Values from experiment

In the laboratory, SiO2 (amorphous, fused quartz) shows a Young's modulus of 72 GPa.